[lab-measured] Ag6.4Hg0.8SiSe6 (cubic β-phase): density = 6.9 g/cm³
[lab-measured] Bi2O3 (bismite, typical value for natural mineral): density = 9.2 g/cm³
[lab-measured] Pu5Rh4 (Pnma, directly measured, not X-ray density): density = 14 g/cm³
[lab-measured] Ni76P24 (amorphous, electrodeposited, 298 K): density = 7.8 g/cm³
[lab-measured] MgTiO3 (geikielite): density = 3.9 g/cm³
[lab-measured] NaCaB5O9(H2O)8 (ulexite, given as specific gravity): density = 1.9 g/cm³
[lab-measured] Pt0.9Ir0.1 (approximate value): density = 22 g/cm³
[lab-measured] TiN (Fm-3m, NaCl type): density = 5.3 g/cm³
[lab-measured] SmS2 (cubic): density = 5.7 g/cm³
[lab-measured] AgPbSbS3 (freieslebenite, monoclinic, calculated from X-ray cell): density = 6.2 g/cm³
[lab-measured] TaC (cubic close-packed): density = 14 g/cm³
[lab-measured] N2O3(SO3)2: density = 2.1 g/cm³
[lab-measured] CuLuPbSe3 (orthorhombic, calculated from X-ray cell): density = 8.1 g/cm³
[lab-measured] K5Nd(SO4)4 (298 K): density = 3.3 g/cm³
[lab-measured] Al3(PO4)2(OH)2F(H2O)5 (fluorwavellite, orthorhombic): density = 2.3 g/cm³
[lab-measured] Fe (P63/mmc, hcp, equation-of-state fit extrapolated to zero pressure): density = 8.3 g/cm³